In the laboratory, CuSe (P63/mmc, α, klockmannite, in ordered Cu2Se2 sheets, for Cu-Se) shows a bond length of 2.4 Å.
In the laboratory, AlTh2 (I4/mcm, CuAl2 type (C16), for Al-Al) shows a bond length of 2.9 Å.
According to lab measurements, LiAlSiO4 (β-eucryptite, mean, tetrahedral Si2 site, for Si-O) has a bond length of 1.6 Å.
According to lab measurements, MoS2 (hexagonal, for Mo-S) has a bond length of 2.4 Å.
According to lab measurements, Sn2S3 (ottemannite, Sn2+ site, shortest distance, for Sn-S) has a bond length of 2.6 Å.
In the laboratory, Cs2PbNb6Cl18 (mean within Nb6 cluster, for Nb-Nb) shows a bond length of 2.9 Å.
In the laboratory, Nb3Br8 (β, within metal cluster, for Nb-Nb) shows a bond length of 2.9 Å.
According to lab measurements, MnI2 (CdX2 type, for Mn-I) has a bond length of 2.9 Å.
According to lab measurements, Dy2(SO4)3(H2O)8 (to O(3), one of eight Dy-O, for Dy-O) has a bond length of 2.4 Å.
According to lab measurements, Br2Sb3F16 (within the Br2+ cation, for Br-Br) has a bond length of 2.1 Å.
In the laboratory, KCl (Fm-3m, sylvite, six equal cation-anion distances, for K-Cl) shows a bond length of 3.1 Å.
In the laboratory, CaMnSi2O6 (C2/c, johannsenite, mean of four short bonds, for Ca-O) shows a bond length of 2.4 Å.